{"formula": "Sn (tetragonal)", "source": "measured", "elastic constant C66 [GPa]": 22.65}
{"formula": "AgGaS2 (tetragonal, 298 K)", "source": "measured", "elastic constant C66 [GPa]": 30.8}
{"formula": "Al3Ti (tetragonal)", "source": "measured", "elastic constant C66 [GPa]": 116.5}
{"formula": "KH2PO4 (293 K)", "source": "measured", "elastic constant C66 [GPa]": 6.21}